Experimental results

- SiC (ceramic, sintered, bulk density 3.10 g/cm3): linear thermal expansion coefficient (experimental) 4.4 10⁻⁶/K
- MgF2 (in the basal plane, 300 K): linear thermal expansion coefficient (experimental) 9.4 10⁻⁶/K
- SiO2 (amorphous, fused quartz glass, 273 to 303 K): linear thermal expansion coefficient (experimental) 0.42 10⁻⁶/K
- KCl (Fm-3m, NaCl structure, 300 K): linear thermal expansion coefficient (experimental) 37.3 10⁻⁶/K
- HfB2 (1300 to 2300 K): linear thermal expansion coefficient (experimental) 6.8 10⁻⁶/K
- Re (P63/mmc, hcp, 293 K): linear thermal expansion coefficient (experimental) 6.66 10⁻⁶/K
- LiAlO2 (298 to 1273 K): linear thermal expansion coefficient (experimental) 12.4 10⁻⁶/K
- Au (electrodeposited, 298 K): linear thermal expansion coefficient (experimental) 14.3 10⁻⁶/K